Experimental results

composition, source, elastic constant C22 [GPa]
"U (α, adiabatic, 298 K)", measured, 198.57
"Mg0.8Fe0.2SiO3 (orthorhombic pyroxene, 298 K)", measured, 160.5
"MgSiO3 (enstatite (orthorhombic pyroxene), 298 K)", measured, 177.9
La2CuO4 (297 K), measured, 171
"KAlSi3O8 (feldspar (microcline), monoclinic setting, 298 K)", measured, 171
Li2SO4(H2O) (293 K), measured, 50.6
KNO3 (293 K), measured, 30
Al2SiO5 (sillimanite), measured, 232
"Mg0.94Fe0.06SiO3 (orthorhombic pyroxene, 298 K)", measured, 167
KMg3(AlSi3O10)(OH)2 (phlogopite), measured, 180
"PbMg0.24Nb0.48Ti0.28O3 (PMN-28%PT, orthorhombic-type constants, constant electric field)", measured, 110
Mg1.84Fe0.15SiO4 (olivine), measured, 192
LiGaO2 (orthorhombic), measured, 120
"Na0.44Ca0.56Al1.56Si2.44O8 (plagioclase, natural An56, finely twinned, treated as monoclinic, X=a Y=b Z=c*)", measured, 172
Al2SiO4F2 (topaz), measured, 349.1
"Mg2SiO4 (forsterite (olivine), 298 K)", measured, 200
"Fe2SiO4 (fayalite (olivine), 298 K)", measured, 168
Mg2SiO4 (olivine (forsterite)), measured, 198
"CaMgSiO4 (monticellite (olivine), 298 K)", measured, 150
"KAlSi3O8 (microcline, treated as monoclinic, 298 K)", measured, 169
CaMgSi2O6 (diopside), measured, 175
"U (orthorhombic, adiabatic, 298 K)", measured, 198.6
Na2SO4 (orthorhombic), measured, 105
CaSO4 (anhydrite), measured, 185
(NH4)2BeF4 (260 K), measured, 23.4
Mg2SiO4 (wadsleyite (β)), measured, 367.74
"CaSO4 (anhydrite, 298 K)", measured, 185
"Mg2SiO4 (forsterite (olivine), 298 K)", measured, 200
MgSiO3 (enstatite (orthorhombic)), measured, 178
"U (α, 298 K)", measured, 198.6
"Fe2SiO4 (fayalite (olivine), 298 K)", measured, 168